compound, source, unit cell
Y(Fe0.75Al0.25)2, experimental, a = 7.48 Å
"Rb (Im-3m, A2, 293 K)", experimental, a = 5.7 Å
PrO1.80 (fcc), experimental, a = 5.48 Å
"ThSi2 (I41/amd, ThSi2 type, high-temperature form)", experimental, "a = 4.13 Å, c = 14.38 Å"
Na10H2W12O42(H2O)26, experimental, "a = 11.81 Å, b = 12.49 Å, c = 12.21 Å"
"Li2Co(WO4)2 (powder, triclinic)", experimental, "a = 4.91 Å, b = 5.66 Å, c = 5.87 Å"
"LiCu2Sn (P63/mmc, ReB3 type superstructure)", experimental, "a = 4.3 Å, c = 7.64 Å"
BaPbO3 (perovskite type), experimental, a = 4.27 Å
ThU2S5, experimental, "a = 11.86 Å, b = 8.16 Å, c = 7.47 Å"
"ZnS (F-43m, sphalerite, natural mineral, minor phase)", experimental, a = 5.42 Å
"Ca5(SiO4)2(SO4) (ternesite, setting with c < a < b)", experimental, b = 15.4 Å
Ca10.132P5.958O27.09H3.258 (hydroxyapatite), experimental, "a = 9.42 Å, c = 6.88 Å"